Values from experiment

| composition | magnetic order, experimental |
|---|---|
| NiCr2O4 | ferrimagnetic |
| CePd0.4Rh0.6 (Cmcm, CrB type) | ferromagnetic |
| Co (P63/mmc, hcp, along c) | ferromagnetic |
| DyCo4B | ferrimagnetic |
| Cr0.22(Bi0.2Sb0.8)1.78Te3 (film, 5 quintuple layers thick, on sapphire (0001), 1.5 K) | ferromagnetic |
| Fe3Pt (atomically ordered) | ferromagnetic |
| Dy3Al5O12 (Ia-3d, garnet, zero-field state, below critical field) | antiferromagnetic |
| Fe2O3 (hematite, canted, weak net magnetisation, 298 K) | antiferromagnetic |
| CsMnF4 | ferromagnetic |
| Fe0.70Ni0.30 | ferromagnetic |
| LaMnO3 (perovskite, orthorhombic O') | antiferromagnetic |
| TbCu2Ge2 | antiferromagnetic |